Table 5. Gap of some solids
Material	E_g (eV)
Pd2ZrAl	0
copper aluminum sulfide	3.5
Al0.25Ga0.25In0.5P	2.25
vanadium trialuminide	0
aluminum phosphide	2.45
zinc aluminum selenide	3.5
zirconium dialuminide	0
Al2Mg3	0
Mo3Al2C	0
beryllium aluminate (BeAl2O4)	9.0